compound	activation energy of diffusion (experimental) [kJ/mol]
Fe (α, for C, 308 to 1073 K)	84
Th (α, for O, 1273 to 1473 K)	209
Cu (for H)	38
La0.75Ca0.25CrO3 (perovskite, bulk, 50Cr tracer, in air, preliminary, possibly lowered by near-surface defects, for Cr, 1073 to 1273 K)	157
Ag (fcc, low-temperature part of curved Arrhenius plot, for Ag, 594 to 994 K)	170
Mo0.781W0.219 (for W, 1773 to 2673 K)	385
Ti0.8V0.2 (polycrystal, for U, 1173 to 1673 K)	164
Tl (alpha, for Tl, in the basal plane, 420 to 500 K)	95
Zn (for Zn, in the basal plane)	106
CdS (for Cu, 420 to 670 K)	93
LiNbO3 (into Z-cut crystal, for Tm, along c, 1273 to 1373 K)	231
Ta (interstitial N, Ta-0.11% N, for N, 607 K)	157
Ca2MgSi2O7 (åkermanite, in CO/CO2, for O, in the basal plane, 1073 to 1573 K)	278
SiO2 (amorphous, water diffusion, 355 Torr water vapour, for H2O)	81
Cu (Fm-3m, fcc, for H)	38
Mo (Im-3m, bcc, for N)	138
Ba2YCu3O6.3 (tetragonal, chemical diffusion, approximate, same for x = 0.1-0.7 in O(7-x), for O)	115
Zr (Im-3m, polycrystal, β, for Nb, 1503 to 1908 K)	153
Pd (Fm-3m, fcc, for Pd, 1323 to 1773 K)	266
Zn (for Sn, along c, 571 to 673 K)	81
Na0.4Ca0.6Al1.6Si2.4O8 (plagioclase, for Ca)	313
Si (for In)	377
Be (chemical diffusion, dilute solute, for H, 473 to 1273 K)	18
SiO2 (amorphous, molecular water, approximate apparent value below 200 C, via diffusion-reaction model, for H2O, 363 to 473 K)	30